- CaHPO4(H2O)2 (monoclinic): monoclinic angle β (experimental) 116.42 °
- Be2FeY2(SiO4)2O2 (gadolinite): monoclinic angle β (experimental) 90.55 °
- PdPb (monoclinic, composition possibly slightly richer in Pb than 50 at.%): monoclinic angle β (experimental) 71 °
- CsCrCl3 (γ, monoclinic, 60 K): monoclinic angle β (experimental) 91.37 °
- Fe3(PO4)2(H2O)4 (ludlamite, 4.2 K): monoclinic angle β (experimental) 100.73 °
- CsMnF4(H2O)2 (monoclinic, C2): monoclinic angle β (experimental) 131.46 °
- Na1.5SmGeSe4.25 (monoclinic): monoclinic angle β (experimental) 103.04 °
- S (β): monoclinic angle β (experimental) 95.9 °
- Al2Se3 (α, monoclinic): monoclinic angle β (experimental) 121.1 °
- Pb0.78Sn0.22Te (monoclinic, 8 K): monoclinic angle β (experimental) 89.93 °
- SrGa2Ge2O8 (paracelsian type): monoclinic angle β (experimental) 90.43 °
- Na2H2P2O7(H2O)6: monoclinic angle β (experimental) 117.6 °